Values from experiment

When Fe7S8 (monoclinic pyrrhotite) is measured, the unit cell is a = 11.9 Å, b = 6.87 Å, c = 22.81 Å. Researchers measured TmB100 and found that its unit cell is a = 23.433 Å. Researchers measured Zn (hexagonal, 293 K) and found that its unit cell is a = 2.659 Å, c = 4.937 Å. Researchers measured Cu3VS4 (P-43m, cubic, primitive cell) and found that its unit cell is a = 5.37 Å.